{"formula": "Ca2SiO4 (belite α'H)", "source": "experimental", "unit cell": "a = 6.767 Å, b = 5.519 Å, c = 9.303 Å"}
{"formula": "FePd (P4/mmm, tP4, L1_0 type)", "source": "experimental", "unit cell": "a = 3.86 Å, c = 3.731 Å"}
{"formula": "ZrO2 (cubic)", "source": "experimental", "unit cell": "a = 5.08 Å"}
{"formula": "SrFe0.8Co0.2O2.75 (powder, monoclinic vacancy-ordered perovskite, 298 K)", "source": "experimental", "unit cell": "a = 10.976 Å, b = 7.673 Å, c = 5.474 Å"}
{"formula": "Cr2As (P4/nmm, Cu2Sb type)", "source": "experimental", "unit cell": "a = 3.6 Å, c = 6.34 Å"}
{"formula": "MnP (MnP type (B31), Pbnm setting)", "source": "experimental", "unit cell": "a = 5.916 Å, b = 5.26 Å, c = 3.173 Å"}
{"formula": "CuTb3SiSe7 (hexagonal)", "source": "experimental", "unit cell": "c = 6.013 Å"}
{"formula": "EuNiGe3 (I4mm, polycrystal, BaNiSn3 type)", "source": "experimental", "unit cell": "a = 4.339 Å, c = 9.887 Å"}
{"formula": "Cr (bcc)", "source": "experimental", "unit cell": "a = 2.89 Å"}
{"formula": "Mn2Nd8Si6O26 (apatite)", "source": "experimental", "unit cell": "a = 9.47 Å, c = 6.91 Å"}
{"formula": "CaTiO3 (perovskite, synthetic, indexed as cubic)", "source": "experimental", "unit cell": "a = 7.61 Å"}
{"formula": "NbC0.98 (Fm-3m, B1 (NaCl type))", "source": "experimental", "unit cell": "a = 4.47 Å"}
{"formula": "Gd2Fe14B (P42/mnm, 298 K)", "source": "experimental", "unit cell": "c = 12.025 Å"}
{"formula": "Ti (film, ion-beam sputtered (001)-oriented film)", "source": "experimental", "unit cell": "a = 2.95 Å"}
{"formula": "CaAl2Si2O8(H2O)4 (gismondine, monoclinic)", "source": "experimental", "unit cell": "c = 9.84 Å"}
{"formula": "BeCu (Pm-3m, γ, B2)", "source": "experimental", "unit cell": "a = 2.702 Å"}
{"formula": "TiN (Fm-3m, powder, rock salt (B1))", "source": "experimental", "unit cell": "a = 4.234 Å"}
{"formula": "Al72.5Mn17.4Si10.1 (α, body-centred cubic)", "source": "experimental", "unit cell": "a = 12.68 Å"}
{"formula": "Cu2BaGeS4 (trigonal)", "source": "experimental", "unit cell": "c = 15.534 Å"}
{"formula": "LaScO3 (film, epitaxial film, a and b not distinguished)", "source": "experimental", "unit cell": "a = 5.84 Å, b = 5.84 Å"}
{"formula": "Tb (P63/mmc, hcp)", "source": "experimental", "unit cell": "a = 3.604 Å, c = 5.698 Å"}
{"formula": "LaFe11.4Si1.6 (Fm-3c, NaZn13 type, high-temperature paramagnetic state, near Curie temperature)", "source": "experimental", "unit cell": "a = 11.48 Å"}
{"formula": "CaTe (Fm-3m, NaCl type, 298 K)", "source": "experimental", "unit cell": "a = 6.35 Å"}
{"formula": "MgPt(CN)4(H2O)7", "source": "experimental", "unit cell": "a = 14.6 Å, c = 6.27 Å"}
{"formula": "Sn4Bi10Se19 (monoclinic)", "source": "experimental", "unit cell": "a = 28.152 Å, b = 4.157 Å, c = 21.242 Å"}
{"formula": "Pu2FeGa8 (P4/mmm, Ho2CoGa8 type)", "source": "experimental", "unit cell": "a = 4.28 Å, c = 11.105 Å"}
{"formula": "BeS (F-43m, powder, sphalerite)", "source": "experimental", "unit cell": "a = 4.86 Å"}
{"formula": "Cu0.77WO3 (triclinic tungsten bronze)", "source": "experimental", "unit cell": "a = 5.85 Å, b = 6.65 Å, c = 4.88 Å"}
{"formula": "Lu2CaMg2Si3O12 (Ia-3d, garnet)", "source": "experimental", "unit cell": "a = 11.976 Å"}
{"formula": "Nd0.5Sr0.5MnO3 (orthorhombic Pnma)", "source": "experimental", "unit cell": "a = 5.432 Å, b = 7.633 Å, c = 5.476 Å"}
{"formula": "KNbO3 (orthorhombic, 298 K)", "source": "experimental", "unit cell": "a = 5.695 Å"}
{"formula": "Ti (hexagonal)", "source": "experimental", "unit cell": "a = 2.953 Å"}